Laboratory data

- Cr (at 670 nm): reflectance (lab-measured) 69 %
- PbS (galena): reflectance (lab-measured) 43.2 %
- Ag8SbTe2S3 (at 640 nm, benleonardite, R1, polished section, As-bearing natural sample): reflectance (lab-measured) 31.6 %
- Cu9Ag5HgS8 (at 640 nm, balkanite, R2, polished section): reflectance (lab-measured) 25.1 %
- Zn (at 800 nm): reflectance (lab-measured) 69.9 %
- Ag (film, at 633 nm, vacuum vapor deposited coating): reflectance (lab-measured) 98.3 %
- Pd5Sb2 (at 640 nm, stibiopalladinite, R2 of anisotropic section, minor Cu): reflectance (lab-measured) 56.6 %
- Cu (film, at 1060 nm, evaporated and measured in high vacuum, 298 K): reflectance (lab-measured) 98.5 %
- Bi (at 600 nm, native bismuth, minimum reflectance Rp of polished section): reflectance (lab-measured) 61.5 %
- Sb (at 1000 nm, native mineral, in air, unpolarised, mean over measurements): reflectance (lab-measured) 67.3 %
- PbSO4 (at 22000 nm, anglesite, middle principal value): reflectance (lab-measured) 9.54 %
- Ir (at 579 nm): reflectance (lab-measured) 75 %
- GaAs (at 10600 nm, 298 K): reflectance (lab-measured) 28 %
- InAs (at 413.3 nm, calculated from measured dielectric constants): reflectance (lab-measured) 41.2 %
- Si (at 310 nm): reflectance (lab-measured) 59 %
- Cu3As (at 450 nm, domeykite, approximate values): reflectance (lab-measured) 44.5 %